Al2O3 (R-3c, ceramic, corundum, bulk density) by measurement -> density 3900 kg/m³
LiAlSi2O6 (β-spodumene) by measurement -> density 2350 kg/m³
Na (solid) by measurement -> density 951 kg/m³
Mn2O3 by measurement -> density 4810 kg/m³
(Mg0.85Fe0.11)2SiH0.16O4 (Fd-3m, ringwoodite, 298 K) by measurement -> density 3651 kg/m³
S (Fddd, α, orthorhombic, A16, 293 K) by measurement -> density 2037 kg/m³
Sb (α, 298 K) by measurement -> density 6697 kg/m³
Au (at STP) by measurement -> density 19300 kg/m³
GaP (zincblende, 298 K) by measurement -> density 4138 kg/m³
P (cubic P4, 298 K) by measurement -> density 1820 kg/m³
As2O3 (monoclinic (claudetite I)) by measurement -> density 4230 kg/m³
Zn(NO3)2(H2O)6 (297 K) by measurement -> density 1937 kg/m³
CoO by measurement -> density 6430 kg/m³
HgS (P3121, cinnabar) by measurement -> density 8170 kg/m³